Experimental results

## Ne (Fm-3m, fcc)
Experimental results
melting point: 24.66 K

## Mn5Si3 (hexagonal)
Experimental results
melting point: 1573 K